{"formula": "LuAlO3 (Ce-doped scintillator)", "source": "measured", "density [g/cm³]": 8.34}
{"formula": "CuAl6(PO4)4(OH)8(H2O)5 (turquoise)", "source": "measured", "density [g/cm³]": 2.7}
{"formula": "MoB (I41/amd, tetragonal)", "source": "measured", "density [g/cm³]": 8.3}
{"formula": "Nb (298 K)", "source": "measured", "density [g/cm³]": 8.55}
{"formula": "SiO2 (amorphous, film, UV photo-oxidized Si, 126 nm irradiation)", "source": "measured", "density [g/cm³]": 2.32}
{"formula": "Rb2S3", "source": "measured", "density [g/cm³]": 2.68}
{"formula": "NaAl3(PO4)2(OH)4 (brazilianite)", "source": "measured", "density [g/cm³]": 2.98}
{"formula": "Fe2TiO5 (pseudobrookite, mineral specific gravity)", "source": "measured", "density [g/cm³]": 4.39}
{"formula": "CdGeAs2 (amorphous, 298 K)", "source": "measured", "density [g/cm³]": 5.72}
{"formula": "SiO2 (amorphous, fused silica, fibre, given as relative density)", "source": "measured", "density [g/cm³]": 2.2}
{"formula": "Ag4CuI5 (miersite)", "source": "measured", "density [g/cm³]": 5.64}
{"formula": "NaV2O5 (Pmn21, α', directly measured density)", "source": "measured", "density [g/cm³]": 3.42}